Experimental results

Experiments find that Sr4.2Na1.6Nb10O30 (approximate, at 1 kHz, single-domain, along c, 298 K) has a static permittivity of 1000.

Experiments find that PbSe (77 K) has a static permittivity of 227.

Experiment gives H2O (ice, 213 K) a static permittivity of 119.5.

Experiments find that HgSe has a static permittivity of 23.